formula	static permittivity (lab-measured)
CaCO3 (aragonite, at 75 cm wavelength, along b)	7.68
LiNbO3 (film, polycrystalline, random grain orientation, ion-beam sputtered on n-Si)	29
ZnO (P63mc, wurtzite, in the basal plane)	8.47
KTaO3 (Pm-3m, cubic perovskite, 298 K)	242
GaAs (substrate, typical value)	13.1
Ba3ZnTa2O9 (ceramic, perovskite, hexagonal cell, at 12 GHz, sintered 1650 C, 2 h)	30.2
AlN (ceramic, substrate, at MHz frequency)	8.8
(Bi1.5Zn0.5)(Zn0.5Nb1.5)O7 (Fd-3m, film, cubic pyrochlore, sol-gel film fired at 550 °C)	90